{"formula": "RuS2 (cubic, 298 K)", "source": "lab-measured", "standard entropy [J/(mol K)]": 48}
{"formula": "Sn (I41/amd, white)", "source": "lab-measured", "standard entropy [J/(mol K)]": 52}
{"formula": "U4O9 (cubic, 298 K)", "source": "lab-measured", "standard entropy [J/(mol K)]": 336}
{"formula": "HgSO4 (298 K)", "source": "lab-measured", "standard entropy [J/(mol K)]": 140}
{"formula": "Mg2SiO4 (ringwoodite, 298 K)", "source": "lab-measured", "standard entropy [J/(mol K)]": 82}
{"formula": "ZrF4 (298 K)", "source": "lab-measured", "standard entropy [J/(mol K)]": 105}
{"formula": "CrCl2 (298 K)", "source": "lab-measured", "standard entropy [J/(mol K)]": 115}
{"formula": "Ca2SiO4 (298 K)", "source": "lab-measured", "standard entropy [J/(mol K)]": 128}
{"formula": "CoSO4 (rhomb, 298 K)", "source": "lab-measured", "standard entropy [J/(mol K)]": 117}
{"formula": "Al(NO3)3(H2O)9", "source": "lab-measured", "standard entropy [J/(mol K)]": 569}
{"formula": "C (crystalline reference state, 298.15 K)", "source": "lab-measured", "standard entropy [J/(mol K)]": 5.7}
{"formula": "(ZrO2)0.9224(Y2O3)0.0776 (ceramic, cubic, assuming zero entropy at 0 K, 298.15 K)", "source": "lab-measured", "standard entropy [J/(mol K)]": 56}
{"formula": "HReO4 (298 K)", "source": "lab-measured", "standard entropy [J/(mol K)]": 152}
{"formula": "CoI2 (298 K)", "source": "lab-measured", "standard entropy [J/(mol K)]": 153}
{"formula": "SiC (298 K)", "source": "lab-measured", "standard entropy [J/(mol K)]": 16}
{"formula": "HgS (298 K)", "source": "lab-measured", "standard entropy [J/(mol K)]": 82}
{"formula": "CuWO4 (298 K)", "source": "lab-measured", "standard entropy [J/(mol K)]": 129}
{"formula": "Na2SO3 (P-3, 298 K)", "source": "lab-measured", "standard entropy [J/(mol K)]": 146}
{"formula": "C (P63/mmc, graphite, 298.15 K)", "source": "lab-measured", "standard entropy [J/(mol K)]": 5.6}
{"formula": "Fe3O4 (298 K)", "source": "lab-measured", "standard entropy [J/(mol K)]": 152}
{"formula": "Hg2Cl2 (298 K)", "source": "lab-measured", "standard entropy [J/(mol K)]": 192}
{"formula": "Tb (P63/mmc, α, close-packed hexagonal, 298 K)", "source": "lab-measured", "standard entropy [J/(mol K)]": 73}
{"formula": "B4C (hexagonal, 298 K)", "source": "lab-measured", "standard entropy [J/(mol K)]": 27}
{"formula": "FeS (pyrrhotite, 298.15 K)", "source": "lab-measured", "standard entropy [J/(mol K)]": 60}
{"formula": "Sr2TiO4 (298 K)", "source": "lab-measured", "standard entropy [J/(mol K)]": 159}
{"formula": "RbF (298 K)", "source": "lab-measured", "standard entropy [J/(mol K)]": 74}
{"formula": "BiOCl (tetragonal)", "source": "lab-measured", "standard entropy [J/(mol K)]": 103}
{"formula": "CuS (298 K)", "source": "lab-measured", "standard entropy [J/(mol K)]": 67}
{"formula": "Ho(OH)3 (298 K)", "source": "lab-measured", "standard entropy [J/(mol K)]": 130}
{"formula": "CaCO3 (298 K)", "source": "lab-measured", "standard entropy [J/(mol K)]": 92}
{"formula": "Sb2O5 (298 K)", "source": "lab-measured", "standard entropy [J/(mol K)]": 125}
{"formula": "Mo (298 K)", "source": "lab-measured", "standard entropy [J/(mol K)]": 29}